Cu2CoGeSe4 (orthorhombic) was studied experimentally, and its unit cell equals b = 5.56 Å.